[measured] SiO2 (quartz, along c, 673 K): thermal conductivity = 4.31 W/(m K)
[measured] La0.7Sr0.3CrO3 (300 K): thermal conductivity = 2.1 W/(m K)